Measured properties

compound, source, activation energy of ionic conduction [eV]
"Ag2Se (polycrystal, α, ionic part, from conductivity times T, for Ag, 403 to 573 K)", lab-measured, 0.1
"KBr (from fit of sigma, not sigma T, 773 to 1001 K)", lab-measured, 2
"NaNO2 (along c, 403 to 433 K)", lab-measured, 1.9
"BaCe0.4Zr0.4Gd0.1Dy0.1O3 (ceramic, total conductivity, wet oxygen, oxygen-deficient, for H)", lab-measured, 0.47
"LiTa3O8 (β, for Li)", lab-measured, 0.78
"Li3PO4 (amorphous, film, sputtered film, for Li)", lab-measured, 0.68
"KH2PO4 (undoped, above 180 C, for H)", lab-measured, 0.99
"La0.45Pr0.45Sr0.1In0.8Mg0.2O2.85 (ceramic, orthorhombic GdFeO3 type, from total electrical conductivity, for O)", lab-measured, 0.84
LiAlCl4 (for Li), lab-measured, 0.47
"LiNaSO4 (powder, α (bcc, high-temperature), dc conductivity, Li and Na both mobile, pressed powder)", lab-measured, 0.59
"Ce0.9Gd0.09Y0.01O1.95 (Fm-3m, fluorite, for O)", lab-measured, 0.82
"KI (intrinsic, high-temperature range, 723 to 938 K)", lab-measured, 1.6